Values from experiment

Rh2MnGa (B2, per formula unit, one Mn, for Mn) | experimental | effective paramagnetic moment 4.23 μB
GdAu2In (Fm-3m, L2_1 (Heusler), for Gd) | experimental | effective paramagnetic moment 8 μB